VP (hexagonal) was studied experimentally, and its density equals 5 g/cm³.
As measured, Li2WTeO6 (P21/c, calculated from unit cell) is found to have a density of 5.729 g/cm³.